Experimental results

## GaAs
Experimental results
density: 5.303 g/cm³

## NiBr2
Experimental results
density: 5.1 g/cm³

## Cu2ZnSnS4 (I-4, kesterite)
Experimental results
density: 4.56 g/cm³

## CsPbPSe4 (orthorhombic, calculated from X-ray cell)
Experimental results
density: 5.226 g/cm³

## Ca2Fe3(AsO4)3O2(H2O)3 (arseniosiderite, natural mineral, specific gravity)
Experimental results
density: 3.52 g/cm³

## BiOCl (P4/nmm, bismoclite, calculated from X-ray cell)
Experimental results
density: 7.7 g/cm³

## C (Fd-3m, diamond, type Ia, 298 K)
Experimental results
density: 3.5154 g/cm³

## BaCO3 (Pnma, witherite, measured specific gravity)
Experimental results
density: 4.291 g/cm³

## Ca3N2 (298 K)
Experimental results
density: 2.6 g/cm³

## Ti (Im-3m, β, bcc (A2), 1173 K)
Experimental results
density: 4.319 g/cm³

## MgSO4(H2O)7 (specific gravity 60/60 F, 289 K)
Experimental results
density: 1.68 g/cm³

## Cu2MgSiS4 (orthorhombic, from X-ray cell)
Experimental results
density: 3.392 g/cm³

## Be (given as specific gravity)
Experimental results
density: 1.816 g/cm³

## Ta2B
Experimental results
density: 15.16 g/cm³

## Pt0.908Ru0.092
Experimental results
density: 20.57 g/cm³

## CoSO4 (relative to water at 25 C, 298 K)
Experimental results
density: 3.71 g/cm³

## CaSi2 (R-3m, C12)
Experimental results
density: 2.5 g/cm³

## Th (80 K)
Experimental results
density: 11.779 g/cm³

## InCl3 (monoclinic, 293 K)
Experimental results
density: 3.45 g/cm³

## Fe0.95O (Fm-3m, halite)
Experimental results
density: 5.74 g/cm³

## NaTaO3 (perovskite type)
Experimental results
density: 7.119 g/cm³

## U (orthorhombic)
Experimental results
density: 18.9 g/cm³

## Sb2S3 (Pnma, orthorhombic, 293 K)
Experimental results
density: 4.61 g/cm³

## NH4SCN (286 K)
Experimental results
density: 1.31 g/cm³

## MoC (hexagonal)
Experimental results
density: 8.78 g/cm³

## NaNO3 (trigonal)
Experimental results
density: 2.267 g/cm³

## CsInSn2Se6 (trigonal, calculated from X-ray cell)
Experimental results
density: 5.02 g/cm³

## NH4NO3 (Pmmn, orthorhombic, G0_11)
Experimental results
density: 1.725 g/cm³

## Ag10Cu24Pb26Cl62(OH)48(H2O)3 (boleite)
Experimental results
density: 4.95 g/cm³

## AgI (iodyrite, printed as specific gravity)
Experimental results
density: 5.69 g/cm³

## LiCl (cubic, 295 K)
Experimental results
density: 2.068 g/cm³

## RhBi2 (powder, α, annealed at 250 C, 293 K)
Experimental results
density: 12.06 g/cm³